Bandgap
- LiLa3SnS7: 2.4 eV
- La2Au3Sn6: 0 eV